Measured properties

Q: What linear thermal expansion coefficient has been measured for Au (at STP)?
A: 14.2 10⁻⁶/K.

Task: give the experimental result for Cr0.88Mo0.12 (well-annealed alloy, provisional values, 293 K).
Answer: linear thermal expansion coefficient 6.2 10⁻⁶/K

Task: give the experimental result for Fe (273 to 773 K).
Answer: linear thermal expansion coefficient 14 10⁻⁶/K

Task: give the experimental result for Pu (α, 298 K).
Answer: linear thermal expansion coefficient 57 10⁻⁶/K

Q: What linear thermal expansion coefficient has been measured for Pt0.678Rh0.322 (20 wt% Rh, 273 to 773 K)?
A: 9.6 10⁻⁶/K.

Task: give the experimental result for U3Si2 (P4/mbm, tetragonal, 293 to 523 K).
Answer: linear thermal expansion coefficient 15.65 10⁻⁶/K

Q: What linear thermal expansion coefficient has been measured for LaNbO4 (C2/c, fergusonite, Ti-doped on Nb site, 298 to 773 K)?
A: 13 10⁻⁶/K.

Task: give the experimental result for VC (cubic face-centered, 293 to 2073 K).
Answer: linear thermal expansion coefficient 7.2 10⁻⁶/K